Laboratory data

When B4C (hexagonal axes) is measured, the unit cell is a = 5.599 Å. Researchers measured PbNbS3 (tetragonal) and found that its unit cell is a = 4.07 Å, c = 11.91 Å. When LuB4 (tetragonal) is measured, the unit cell is a = 6.98 Å. When Ca2Al2(OH)10(H2O)3 (C2AH8, AFm phase, hexagonal cell) is measured, the unit cell is c = 64.486 Å. Researchers measured RhSi (Pm-3m, CsCl type) and found that its unit cell is a = 2.963 Å. Researchers measured GdN (Fm-3m, B1) and found that its unit cell is a = 4.988 Å. Researchers measured CoF2 (P42/mnm, C4 (rutile) type) and found that its unit cell is a = 4.71 Å, c = 3.2 Å. When Ca5Pd2 (mS28) is measured, the unit cell is a = 16.694 Å, b = 6.708 Å, c = 7.704 Å. Researchers measured Fe3Al (cubic) and found that its unit cell is a = 5.812 Å. Researchers measured Sn (I41/amd, β-Sn (white tin, tetragonal)) and found that its unit cell is a = 5.821 Å, c = 3.182 Å. Researchers measured GdIn3S6 (orthorhombic) and found that its unit cell is a = 3.93 Å, b = 11.71 Å, c = 21.17 Å. When FeTiH is measured, the unit cell is a = 4.381 Å.